AgZnPS₄ (Eg = 2.76 eV) is a semiconductor. The gap of CuGe₂P₃ is approximately 0.9 eV.